formula	heat capacity (lab-measured) [J/(mol K)]
Nb (293 K)	25.3
VC (298 K)	32.39
Zr (P63/mmc, α, hcp, 298 K)	26
InBr (Cmcm, 298 K)	51